Values from experiment

compound	superconducting temperature (lab-measured) [K]
La80Al20 (amorphous)	4.43
LaRhSi (SrSi2 type)	4.35